Values from experiment

| compound | resistivity [μΩ cm], experimental |
|---|---|
| Au (film, evaporated or sputtered, 295 K) | 2.2 |
| Ni (fcc, 293 K) | 6.844 |
| Cu (polycrystal, electrodeposited from cyanide bath, no addition agents) | 1.76 |
| CoCrFeNi | 118 |
| YBa2Cu3O7 (film, conductivity at 35 GHz, approximate, oxygen content 7-delta, mainly c-axis oriented film on LaAlO3, in the basal plane, 298 K) | 256 |
| Bi2Sr2CaCu2O8 (Bi-2212, annealed at 745 C in 10 mbar O2, 300 K) | 310 |
| Ta (polycrystal, 500 K) | 22.9 |
| Cu (polycrystal, annealed untinned electrical-grade wire, 293 K) | 1.754 |
| WC (293 K) | 22 |
| Sm | 93.98 |
| RhP3 (Im-3, skutterudite, metallic, grown from tin flux, 77 K) | 49 |
| Ba (Im-3m, bcc, 298 K) | 34.5 |
| Bi | 114.8 |
| TiN (film, sputtered film, 86% dense, 18 nm grains, Ti/N 1.00) | 132 |
| Zn (polycrystal, hcp, 293 K) | 5.916 |
| Ni (Fm-3m, fcc, 293 K) | 6.85 |
| Al64Cu20Co15Si1 (decagonal quasicrystal, along c, 298 K) | 50 |
| Pt (bulk) | 9.81 |
| Ca (polycrystal, 573.2 K) | 7.8 |
| CoSi2 (film, UHV evaporated Co on crystalline Si, annealed 900 C in UHV, 298 K) | 17 |
| Ce (face-centered cubic, 273 K) | 77 |
| Cu0.418Pd0.582 (30 wt% Cu, 400 K) | 47.47 |
| Cu (low-frequency conductivity) | 1.72 |
| Pt (annealed, high-purity grade, 293 K) | 10.59 |